CsMoO3(IO3) (Pna21, approximate) | lab-measured | band gap 3.1 eV
Sr2Sb2O7 (weberite) | lab-measured | band gap 4.0 eV